Experimental results

BaNi0.5Zn0.5Fe17O27 (P63/mmc, W-type, 293 K) | measured | saturation magnetisation 0.455 T
NiFe2O4 (spinel, saturation) | measured | saturation magnetisation 0.34 T
Eu1.0Lu2.0Ga0.6Fe4.4O12 (film, garnet) | measured | saturation magnetisation 0.075 T
Co38Ni30.4Fe7.6B18Si6 (amorphous, saturation induction Bs, 298 K) | measured | saturation magnetisation 0.62 T
Eu1Tm2Ga0.7Fe4.3O12 (Ia-3d, film, garnet) | measured | saturation magnetisation 0.0442 T
Ba2Co2Fe12O22 (Y-type, 293 K) | measured | saturation magnetisation 0.232 T
Fe0.55Pt0.45 (P4/mmm, film, L1_0, 298 K) | measured | saturation magnetisation 1.414 T
Fe0.942Si0.058 (saturation flux density, grain-oriented, 3 wt% Si, 298 K) | measured | saturation magnetisation 2.01 T
LaFeO3 (orthoferrite (perovskite), weak net moment of canted antiferromagnet, 298 K) | measured | saturation magnetisation 0.00829 T
SmCo2Fe2B (P6/mmm, CeCo4B type, 4.2 K) | measured | saturation magnetisation 0.891 T
Mn5Ge3 (bulk material) | measured | saturation magnetisation 1.343 T
Sm(Fe0.8Co0.2)11Ti (I4/mmm, ThMn12 type) | measured | saturation magnetisation 1.43 T